Reported measurements

GaAs (donor, ground state, As site, for Te) was studied experimentally, and its defect level below the conduction band equals 0.0059 eV.
As measured, Si (level E92, fast-diffusing, for Hf) is found to have a defect level below the conduction band of 0.17 eV.
As measured, Si (donor, optical ionization energy, for As) is found to have a defect level below the conduction band of 0.056 eV.
As measured, SiC (P63mc, 4H, donor, thermal ionisation energy, one of two levels, for N) is found to have a defect level below the conduction band of 0.033 eV.